Values from experiment

composition, source, resistivity [μΩ cm]
"Au (polycrystal, 900 K)", measured, 7.86
W (273 K), measured, 5.05
"Sn (white tin, 293 K)", measured, 12.8
"Ag (Fm-3m, fcc, 273 K)", measured, 1.5
"Cu (Fm-3m, fcc, conductivity, annealed standard copper, 293 K)", measured, 1.72
Cu0.9378Pd0.0622 (400 K), measured, 7.74
"Pu (ε, 783 K)", measured, 111
"Cu2CoSn (film, Heusler, 298 K)", measured, 91.6
"Ti37Al63 (amorphous, film, as-deposited, approximate value)", measured, 220
Pd (298 K), measured, 10.56
"K (cubic, purest metal, from measured resistivity-temperature coefficient product, 273 K)", measured, 6.3
"Mg (pure, 673.15 K)", measured, 11.9